Experimental results

composition & method & refractive index \\
\hline
CaZrSi6O15(H2O)2.5 (at 589 nm, armstrongite, greatest principal value) & experiment & 1.573 \\
LiTaO3 & experiment & 2.14 \\
B (at 2000 nm, crystalline) & experiment & 3.1 \\
La(NO3)3(H2O)6 (at 589 nm, middle principal value) & experiment & 1.584 \\
ZnS (infrared transparency range) & experiment & 2.2 \\
SmF2 (at 589 nm) & experiment & 1.636 \\
Al2SiO5 (at 589 nm, kyanite, natural mineral, greatest principal value) & experiment & 1.728 \\
MgO (at 656.3 nm, periclase) & experiment & 1.7335 \\
ZnS (film, at 10600 nm) & experiment & 2.16 \\
ZnS (near the band gap, on its long-wavelength side, 300 K) & experiment & 2.4 \\
ZnS (F-43m, at 589 nm, sphalerite, natural mineral) & experiment & 2.4 \\
ZnTe (at 633 nm) & experiment & 2.99 \\
Ag2(CO3)(NH3)4(H2O) (at 589 nm, orthorhombic, middle principal value) & experiment & 1.66 \\
NaNO3 (R-3c, at 589 nm, soda-niter, in the basal plane) & experiment & 1.585 \\
BP (zincblende, 300 K) & experiment & 3.1 \\
ZnTe (F-43m, at 589 nm, zincblende, 298 K) & experiment & 3.06 \\